Pd (for H) by measurement -> diffusion prefactor D0 0.026 cm²/s
Ag2HgI4 (polycrystal, α, for Ag, 313 to 383 K) by measurement -> diffusion prefactor D0 1.8 cm²/s
Be98.32Ni1.68 (polycrystal, for Ni, 1173 to 1373 K) by measurement -> diffusion prefactor D0 0.41 cm²/s
Si (neutral-defect contribution to intrinsic diffusivity, for Al) by measurement -> diffusion prefactor D0 1.385 cm²/s
Ni (for H, 631 to 1726 K) by measurement -> diffusion prefactor D0 0.0069 cm²/s
GaSb (component I of two, for Fe, 773 to 923 K) by measurement -> diffusion prefactor D0 0.05 cm²/s
Ir0.5W0.5 (ε, interdiffusion; nonlinear Arrhenius plot, highest temperatures only, for Ir) by measurement -> diffusion prefactor D0 15 cm²/s
Pb0.13Tl0.87 (for Tl, 479 to 594 K) by measurement -> diffusion prefactor D0 1.2 cm²/s